Values from experiment

| compound | density [g/cm³], experimental |
|---|---|
| Bi12GeO20 (I23) | 9.23 |
| NiFe2O4 (ceramic, X-ray density) | 5.39 |
| LiF (thermoluminescent phosphor) | 2.64 |
| KBe2BO3F2 (R32) | 2.41 |
| ScPO4(H2O)2 (sterrettite, natural mineral, relative density) | 2.35 |
| WP2 | 9.308 |
| NdB4 (tetragonal, theoretical density) | 5.83 |
| OsF6 (cubic) | 4.1 |